{"formula": "MgO (periclase, 366 K)", "source": "experimental", "thermal conductivity [W/(m K)]": 39}